| composition | density [g/cm³], experimental |
|---|---|
| GaNdTe3 (hexagonal) | 6.64 |
| Ca4Al8Si28O72(H2O)28 (stellerite, natural, orthorhombic, Ca4.01Na0.22Al8.11Si27.83) | 2.13 |